Laboratory data

formula	heat capacity (measured) [J/(mol K)]
I2 (rhombic, 298 K)	54
BiSe (298.15 K)	56
KBr (fcc, 298 K)	52
Pu2O3 (β (A), La2O3 type hexagonal)	117
Si3N4	88
Na2SO4 (Cmcm, III, 298.15 K)	129
PtS2 (P-3m1, 298 K)	66
MoCl4 (α, 298.15 K)	118
As (crystalline, mean over range, 294 to 341 K)	26
InP (300 K)	45
Co (mean over range, 288 to 373 K)	26
Zn (mean over the temperature range, 273 to 373 K)	26
FeTiO3 (ilmenite, from fit to calorimetric data, 298 K)	99
ZnSO4(H2O) (298 K)	145
Cu (polycrystal, commercially pure C1100)	24
Cu2S (α, 298.15 K)	77
CuBr (γ, 298 K)	55
Cu (average specific heat of solid)	25
Be (273 to 373 K)	16
Cr2N (P63/mmc, hexagonal, Fe2N type)	74
NaCl (mean over 0-100 C, 273 to 373 K)	54
CeO2 (298.15 K)	62
Fe (273 K)	24
Mn2O3 (298 K)	99
Li2CO3 (298 K)	96
FeCl3	102
K2SO4 (298 K)	130
Pt	26
Cu (oxygen-free high conductivity copper, 300 K)	24
GaP (F-43m)	44
Ba (300 K)	26
Bi (mean value, about room temperature to 100 C)	26